Experimental results

Researchers measured ZnCO3 (precipitated) and found that its formation enthalpy is -194.2 kcal/mol.

When NbC (298 K) is measured, the formation enthalpy is -33.7 kcal/mol.

Researchers measured SiC (β-cubic, 298 K) and found that its formation enthalpy is -17.49 kcal/mol.

When Al2O3 (298 K) is measured, the formation enthalpy is -401 kcal/mol.

When Fe2O3 is measured, the formation enthalpy is -197.5 kcal/mol.

When Re2O7 (298 K) is measured, the formation enthalpy is -298.4 kcal/mol.

Researchers measured Ag2CO3 (298 K) and found that its formation enthalpy is -120.8 kcal/mol.

When H2MoO4(H2O) (yellow, 298 K) is measured, the formation enthalpy is -331.4 kcal/mol.

When Ag0.5Au0.5 (solid solution) is measured, the formation enthalpy is -0.95 kcal/mol.

Researchers measured ZrN (cubic) and found that its formation enthalpy is -82.2 kcal/mol.

When SrTiO3 is measured, the formation enthalpy is -398.9 kcal/mol.

Researchers measured Ni(OH)2 (298 K) and found that its formation enthalpy is -128.6 kcal/mol.